Values from experiment

## Nb5Si3 (β)
Experimental results
melting point: 2480 °C

## CaO (relative to alumina at 2042 C)
Experimental results
melting point: 2910 °C

## VC (approximate)
Experimental results
melting point: 2700 °C

## Na3P
Experimental results
melting point: 650 °C

## NpCl4
Experimental results
melting point: 517.5 °C

## Ba(OH)2
Experimental results
melting point: 407 °C

## FeAl (Pm-3m, CsCl type, incongruent, peritectic)
Experimental results
melting point: 1260 °C

## Pd2Be (incongruent)
Experimental results
melting point: 1090 °C

## CaAl2 (congruent)
Experimental results
melting point: 1079 °C

## LuB6 (cubic, CsCl type)
Experimental results
melting point: 2170 °C

## Tb3Ga5O12 (garnet)
Experimental results
melting point: 1725 °C

## Fe3Zr (Fm-3m, Mn23Th6 type, incongruent, peritectic)
Experimental results
melting point: 1480 °C

## MoCl5 (monoclinic)
Experimental results
melting point: 194.4 °C

## KBF4
Experimental results
melting point: 570 °C

## AlI3
Experimental results
melting point: 191 °C

## Eu (Im-3m, bcc)
Experimental results
melting point: 826 °C